Laboratory data

LiBH4 (298.15 K) | measured | heat capacity 82.539 J/(mol K)
Pb2SiO4 | measured | heat capacity 146.9 J/(mol K)